Some typical values of the band-gap energy are 1.3 eV for OsAsS, 0 eV for CeOs2, 0 eV for W3Os, 0 eV for OsMo, 0 eV for OsBe2 and 0.34 eV for OsSi.